Experimental results

As measured, ZnS (F-43m, zincblende, 273 to 373 K) is found to have a heat capacity of 46.72 J/(mol K). As measured, PbO (litharge, mean over 0-100 C, 273 to 373 K) is found to have a heat capacity of 49.2 J/(mol K). As measured, W (bcc, room temperature or 0-100 C mean) is found to have a heat capacity of 26.2 J/(mol K). As measured, Na2CO3(H2O)10 (monoclinic, 298 K) is found to have a heat capacity of 537.1 J/(mol K). As measured, Na2CO3(H2O)10 (298 K) is found to have a heat capacity of 550 J/(mol K). As measured, Na4V2O7 (298 K) is found to have a heat capacity of 269.74 J/(mol K). As measured, MoCl4 (298 K) is found to have a heat capacity of 128 J/(mol K). Cu0.65Zn0.35 was studied experimentally, and its heat capacity equals 24.4 J/(mol K).